Measured properties

PbZr0.44Ti0.48(Ni0.33Sb0.67)0.08O3 (ceramic) | lab-measured | ferroelectric Curie temperature 225 °C
Pb(Zr0.975Ti0.025)O3 (ceramic, doped with 1 wt% Nb2O5) | lab-measured | ferroelectric Curie temperature 215 °C
PbZr0.4Ti0.6O3 (ceramic) | lab-measured | ferroelectric Curie temperature 410 °C
BaTiO3 (ceramic, 0.1 wt% Yb additive) | lab-measured | ferroelectric Curie temperature 128 °C
Pb3Fe2WO9 (perovskite) | lab-measured | ferroelectric Curie temperature -75 °C
Cd2Nb2O7 | lab-measured | ferroelectric Curie temperature -90 °C
Rb2ZnCl4 | lab-measured | ferroelectric Curie temperature -81 °C
Ba2AgNb5O15 | lab-measured | ferroelectric Curie temperature 420 °C
BaTiO3 (tetragonal, on heating, tetragonal to cubic) | lab-measured | ferroelectric Curie temperature 120 °C
BaTiO3 (ceramic, on cooling) | lab-measured | ferroelectric Curie temperature 120 °C
Bi0.5K0.5TiO3 (tetragonal) | lab-measured | ferroelectric Curie temperature 380 °C
Na0.5Bi4.5Ti4O15 (0.5 wt% CeO2 added) | lab-measured | ferroelectric Curie temperature 655 °C